{"formula": "BiFeO3 (ceramic, rhombohedral, approximate)", "source": "experimental", "ferroelectric Curie temperature [°C]": 836}
{"formula": "PbTi0.5Zr0.5O3 (ceramic)", "source": "experimental", "ferroelectric Curie temperature [°C]": 394}